Co2Gd (Fd-3m, C15 Cu2Mg type) by measurement -> unit cell a = 7.23 Å